Reported measurements

- KAl3(SO4)2(OH)6 (alunite): unit cell (lab-measured) a = 6.98 Å, c = 17.32 Å
- Sn2Se6(N2H4)3(N2H5)4 (triclinic): unit cell (lab-measured) a = 6.65 Å, b = 9.55 Å, c = 9.88 Å
- PbCu4FeBiS6 (miharaite): unit cell (lab-measured) a = 10.85 Å, b = 11.98 Å, c = 3.87 Å
- TiTe2 (P-3m1, CdI2 type): unit cell (lab-measured) a = 3.76 Å, c = 6.52 Å